{"formula": "HfC", "source": "lab-measured", "linear thermal expansion coefficient [10⁻⁶/K]": 6.48}
{"formula": "Al2O3 (ceramic, 99.9% pure, sintered, 298 to 473 K)", "source": "lab-measured", "linear thermal expansion coefficient [10⁻⁶/K]": 6.5}
{"formula": "PbS (100 K)", "source": "lab-measured", "linear thermal expansion coefficient [10⁻⁶/K]": 17.6}
{"formula": "Y2W3O12 (orthorhombic, average over the three axes, 298 to 1373 K)", "source": "lab-measured", "linear thermal expansion coefficient [10⁻⁶/K]": -7}
{"formula": "Na2Si2O5 (amorphous)", "source": "lab-measured", "linear thermal expansion coefficient [10⁻⁶/K]": 14.6}
{"formula": "KF (Fm-3m, NaCl structure, 500 K)", "source": "lab-measured", "linear thermal expansion coefficient [10⁻⁶/K]": 38.7}
{"formula": "Pd (273 to 373 K)", "source": "lab-measured", "linear thermal expansion coefficient [10⁻⁶/K]": 11.04}
{"formula": "As0.25Se0.75 (amorphous)", "source": "lab-measured", "linear thermal expansion coefficient [10⁻⁶/K]": 32.8}
{"formula": "GaAs (400 K)", "source": "lab-measured", "linear thermal expansion coefficient [10⁻⁶/K]": 6.23}
{"formula": "Au (273 to 573 K)", "source": "lab-measured", "linear thermal expansion coefficient [10⁻⁶/K]": 13.4}
{"formula": "ZrSiO4 (I41/amd, zircon, mean over range, 273 to 1273 K)", "source": "lab-measured", "linear thermal expansion coefficient [10⁻⁶/K]": 4.2}
{"formula": "SiC (ceramic, mean)", "source": "lab-measured", "linear thermal expansion coefficient [10⁻⁶/K]": 3.5}
{"formula": "YAlO3 (Nd-doped, along a)", "source": "lab-measured", "linear thermal expansion coefficient [10⁻⁶/K]": 4.2}
{"formula": "TaN (porosity 7.8%, 293 to 973 K)", "source": "lab-measured", "linear thermal expansion coefficient [10⁻⁶/K]": 3.6}
{"formula": "Gd (α, along a, 298 K)", "source": "lab-measured", "linear thermal expansion coefficient [10⁻⁶/K]": 9.1}
{"formula": "Pb (moderate temperatures, up to 400 F)", "source": "lab-measured", "linear thermal expansion coefficient [10⁻⁶/K]": 28.8}